Laboratory data

Ba8Ga16Sn30 (I-43m, type-VIII clathrate, n-type, calorimetric) | experimental | Debye temperature 200 K
Pt (elastic) | experimental | Debye temperature 228 K
LaCl3 (from low-temperature heat capacity, calorimetric) | experimental | Debye temperature 118.7 K
MgO (from low-temperature heat capacity, calorimetric) | experimental | Debye temperature 950 K
W (measured at about half the Debye temperature) | experimental | Debye temperature 400 K
Ga (fitted where Cv is about half the Dulong-Petit value, calorimetric) | experimental | Debye temperature 240 K
KF (Fm-3m, rock salt, Hill average of room-temperature elastic constants, elastic, 298 K) | experimental | Debye temperature 321.4 K
HgTe (F-43m, sphalerite, 0 K) | experimental | Debye temperature 144 K
LaPd2As2 (I4/mmm, ThCr2Si2 type, collapsed tetragonal, calorimetric) | experimental | Debye temperature 261 K
RbBr (fit at T near theta/2, calorimetric) | experimental | Debye temperature 130 K
Re0.30Os0.70 (P63/mmc, A3 (hcp), low-temperature limit, calorimetric) | experimental | Debye temperature 382 K
Mg (P63/mmc, hcp, low-temperature limit (0 K), calorimetric) | experimental | Debye temperature 405 K